Measured properties

## YBa2Cu2.97Fe0.03O6.3 (upper transition, k=[1/2,1/2,0]; reorders at lower T)
Experimental results
Néel temperature: 420 K

## PrNi2Si2
Experimental results
Néel temperature: 20 K